{"formula": "W (bcc)", "source": "lab-measured", "heat capacity [J/(mol K)]": 26.3}
{"formula": "As2O3 (298 K)", "source": "lab-measured", "heat capacity [J/(mol K)]": 95.7}
{"formula": "Ag3Sb (dyscrasite, 298 K)", "source": "lab-measured", "heat capacity [J/(mol K)]": 101.7}
{"formula": "NH4Cl (solid, 298 K)", "source": "lab-measured", "heat capacity [J/(mol K)]": 86.44}
{"formula": "UOCl2 (298.15 K)", "source": "lab-measured", "heat capacity [J/(mol K)]": 95.06}
{"formula": "Li (293 K)", "source": "lab-measured", "heat capacity [J/(mol K)]": 23.54}
{"formula": "H2O (ice, 273 K)", "source": "lab-measured", "heat capacity [J/(mol K)]": 37.94}
{"formula": "HgCl2 (298 K)", "source": "lab-measured", "heat capacity [J/(mol K)]": 73.9}
{"formula": "AgI (298 K)", "source": "lab-measured", "heat capacity [J/(mol K)]": 54.4}
{"formula": "NH4NO3 (solid)", "source": "lab-measured", "heat capacity [J/(mol K)]": 137.2}
{"formula": "Bi (approximate value, 294 K)", "source": "lab-measured", "heat capacity [J/(mol K)]": 26}
{"formula": "KClO4 (298 K)", "source": "lab-measured", "heat capacity [J/(mol K)]": 110.2}
{"formula": "HfC (ceramic)", "source": "lab-measured", "heat capacity [J/(mol K)]": 36.2}
{"formula": "K2CrO4 (319 K)", "source": "lab-measured", "heat capacity [J/(mol K)]": 151}
{"formula": "NaBr", "source": "lab-measured", "heat capacity [J/(mol K)]": 51.83}
{"formula": "Sn (298 K)", "source": "lab-measured", "heat capacity [J/(mol K)]": 26.3}
{"formula": "B (crystalline, mean over range, 273 to 373 K)", "source": "lab-measured", "heat capacity [J/(mol K)]": 11.39}
{"formula": "NH3B3H7 (tetragonal, 300 K)", "source": "lab-measured", "heat capacity [J/(mol K)]": 159.91}
{"formula": "Sn (grey, 298 K)", "source": "lab-measured", "heat capacity [J/(mol K)]": 25.9}
{"formula": "C (graphite, 298 K)", "source": "lab-measured", "heat capacity [J/(mol K)]": 8.528}
{"formula": "Ag1.88Te (nonstoichiometric, crushed under argon, 296.16 K)", "source": "lab-measured", "heat capacity [J/(mol K)]": 83.4}
{"formula": "Ge (Fd-3m, diamond cubic)", "source": "lab-measured", "heat capacity [J/(mol K)]": 24}
{"formula": "UOTe (298.15 K)", "source": "lab-measured", "heat capacity [J/(mol K)]": 80.6}
{"formula": "Al23O27N5 (295 K)", "source": "lab-measured", "heat capacity [J/(mol K)]": 941}
{"formula": "KCl (Fm-3m, sylvite, 298 K)", "source": "lab-measured", "heat capacity [J/(mol K)]": 51.29}
{"formula": "Sb (mean over 0-100 C, 273 to 373 K)", "source": "lab-measured", "heat capacity [J/(mol K)]": 25.5}
{"formula": "Sn (mean over range, 273 to 373 K)", "source": "lab-measured", "heat capacity [J/(mol K)]": 28.5}
{"formula": "Au (298 K)", "source": "lab-measured", "heat capacity [J/(mol K)]": 25.37}
{"formula": "TiCl2 (298 K)", "source": "lab-measured", "heat capacity [J/(mol K)]": 69.8}
{"formula": "C", "source": "lab-measured", "heat capacity [J/(mol K)]": 8.53}
{"formula": "Mg (listed as cv, with cp - cv neglected, 298 K)", "source": "lab-measured", "heat capacity [J/(mol K)]": 25.2}
{"formula": "ZnTe (sphalerite, 298 K)", "source": "lab-measured", "heat capacity [J/(mol K)]": 51}